Measured properties

Experiment gives NH4NO3 (hexagonal, stable below -18 C, 248 K) a density of 1.71 g/cm³.
Experiments find that Bi4Te2S (R-3m, joséite-B) has a density of 8.44 g/cm³.
Experiments find that Ti2O3 (298 K) has a density of 4.486 g/cm³.
Experiments find that Ho6Pb2Se11 (orthorhombic, calculated from X-ray cell) has a density of 7.392 g/cm³.
Experiment gives Fe4Ni4CoS8 (pentlandite) a density of 4.8 g/cm³.
Experiments find that Cu3(MoO4)2(OH)2 (P21/c, lindgrenite, calculated from measured unit cell) has a density of 4.29 g/cm³.
Experiments find that Al23O27N5 (Fd-3m, ceramic, γ-AlON, spinel, theoretical (X-ray) density) has a density of 3.711 g/cm³.
Experiments find that GaAs (solid at melting point, 1511 K) has a density of 5.17 g/cm³.
Experiments find that U6Ni (body-centered tetragonal) has a density of 17.6 g/cm³.
Experiments find that AlPO4 (berlinite (trigonal), from lattice parameters) has a density of 2.62 g/cm³.
Experiment gives Be(OH)2 (P21, clinobehoite, measured specific gravity) a density of 1.93 g/cm³.
Experiment gives IBr (Cmc21, X-ray density, 293 K) a density of 4.49 g/cm³.
Experiment gives Os (P63/mmc, hcp, 293 K) a density of 22.5 g/cm³.
Experiments find that K2EuSiSe5 (monoclinic, calculated from X-ray cell, 171 K) has a density of 4.236 g/cm³.
Experiments find that Fe2O3 (haematite, specific gravity) has a density of 5.2 g/cm³.
Experiments find that Cu9Ag5HgS8 (balkanite, synthetic, directly measured) has a density of 6.318 g/cm³.